Experimental results

- Ba0.9Eu0.1MgAl10O17 (hexagonal): unit cell (experimental) a = 5.63 Å, c = 22.65 Å
- PuI3 (orthorhombic): unit cell (experimental) a = 4.33 Å, b = 13.96 Å, c = 9.97 Å
- SbTaO4 (orthorhombic): unit cell (experimental) a = 4.93 Å, b = 5.55 Å, c = 11.8 Å
- K2CdFe(NO2)6: unit cell (experimental) a = 10.17 Å